{"formula": "CaBr2 (slight decomposition)", "source": "measured", "melting point [°C]": 730}
{"formula": "Cd2SnS4 (incongruent; compound's existence disputed)", "source": "measured", "melting point [°C]": 785}
{"formula": "TiC (face-centred cubic)", "source": "measured", "melting point [°C]": 3140}
{"formula": "Na4Zr2Si3O12 (congruent)", "source": "measured", "melting point [°C]": 1540}
{"formula": "Sm2O2S (hexagonal)", "source": "measured", "melting point [°C]": 1980}
{"formula": "Ba", "source": "measured", "melting point [°C]": 722}
{"formula": "BN (approximate)", "source": "measured", "melting point [°C]": 3000}
{"formula": "Zn(NO3)2(H2O)6 (Pna21)", "source": "measured", "melting point [°C]": 36.1}
{"formula": "SmBa2Cu3O7 (incongruent (peritectic))", "source": "measured", "melting point [°C]": 1060}
{"formula": "CaFe4O7 (incongruent)", "source": "measured", "melting point [°C]": 1226}
{"formula": "Al6Si2O13 (ceramic, mullite)", "source": "measured", "melting point [°C]": 1934}
{"formula": "VN", "source": "measured", "melting point [°C]": 2360}
{"formula": "NaNO2", "source": "measured", "melting point [°C]": 281}
{"formula": "FeO (wuestite)", "source": "measured", "melting point [°C]": 1369}
{"formula": "K2MoO4", "source": "measured", "melting point [°C]": 925}
{"formula": "Ga4Ti5 (congruent, approximate)", "source": "measured", "melting point [°C]": 1230}
{"formula": "Ba4.78Na1.22Nb9.22Ti0.78O30 (grown from melt of x = 1.00)", "source": "measured", "melting point [°C]": 1370}
{"formula": "K", "source": "measured", "melting point [°C]": 63.4}
{"formula": "La2O2S", "source": "measured", "melting point [°C]": 1940}
{"formula": "Mn3Al2(SiO4)3 (spessartine)", "source": "measured", "melting point [°C]": 1195}
{"formula": "Nb (polycrystal, bcc, 99.97 wt% pure, recrystallized)", "source": "measured", "melting point [°C]": 2467}
{"formula": "UHg4 (incongruent, peritectic decomposition)", "source": "measured", "melting point [°C]": 360}
{"formula": "K2Cr2O7 (II, monoclinic)", "source": "measured", "melting point [°C]": 398}
{"formula": "Al6Si2O13 (mullite, congruent, approximate)", "source": "measured", "melting point [°C]": 1850}